Measured properties

[measured] As2Te3 (amorphous, for As-Te): bond length = 2.7 Å
[measured] MgAl2O4 (for Mg-O): bond length = 2 Å
[measured] AlAs (for Al-As): bond length = 2.5 Å
[measured] InGaZnO4 (from single-crystal structure data, for In-O): bond length = 2.2 Å
[measured] Bi2Mo3O12 (powder, ordered defect scheelite, Mo(3)-O(7) bond, for Mo-O): bond length = 1.9 Å
[measured] Al2SiO5 (kyanite, mean of six, M2 site, for Al-O): bond length = 1.9 Å
[measured] K2Mo6Se6 (P63/m, Tl2Mo6Se6 type, shortest of the cation-chalcogen distances, for K-Se): bond length = 3.4 Å
[measured] PuO (Fm-3m, NaCl type, preparations of varying purity, for Pu-O): bond length = 2.5 Å
[measured] (As2O2)(SO4) (bridging oxygen, for S-O): bond length = 1.5 Å
[measured] MoOBr3 (P42/mnm, tetragonal, shortest Mo-Br, for Mo-Br): bond length = 2.4 Å
[measured] S (orthorhombic, mean, for S-S, 298 K): bond length = 2 Å
[measured] MgO (Fm-3m, NaCl type, for Mg-O): bond length = 2.1 Å
[measured] Te4(WCl6)2 (P-1, for Te-Te): bond length = 2.7 Å
[measured] Eu (Im-3m, bcc A2, for Eu-Eu, 298 K): bond length = 4 Å
[measured] PdO (for Pd-O): bond length = 2 Å
[measured] NaYSiO4 (Pna21, orthorhombic, Pbn21, average over 6-coordinate Y site, for Y-O): bond length = 2.3 Å